Laboratory data

## CsZr2(PO4)3 (NZP type, along c, 296 to 1273 K)
Lab-measured results
linear thermal expansion coefficient: 0.64 10⁻⁶/K

## VO2 (monoclinic, low-temperature, tensor component alpha11, along a, 298 to 334 K)
Lab-measured results
linear thermal expansion coefficient: 12.11 10⁻⁶/K